Values from experiment

SrRuO3 (polycrystal, orthorhombic perovskite, 298 K) by measurement -> unit cell a = 5.545 Å, b = 5.609 Å, c = 7.847 Å
Al2SiO5 (sillimanite, 1073 K) by measurement -> unit cell a = 7.5 Å, b = 7.726 Å, c = 5.798 Å
Nd7Al3Si8N20O (trigonal) by measurement -> unit cell a = 10.043 Å, c = 10.95 Å
AlPO4(H2O)2 (variscite) by measurement -> unit cell a = 9.87 Å, b = 9.57 Å, c = 8.52 Å